Values from experiment

## I (193 to 298 K)
Experimental results
volume thermal expansion coefficient: 220 10⁻⁶/K

## Bi (polycrystal, 90 to 288 K)
Experimental results
volume thermal expansion coefficient: 38.94 10⁻⁶/K

## S (Fddd, alpha orthorhombic, 286 to 323 K)
Experimental results
volume thermal expansion coefficient: 223 10⁻⁶/K

## NaCl (125 K)
Experimental results
volume thermal expansion coefficient: 88.2 10⁻⁶/K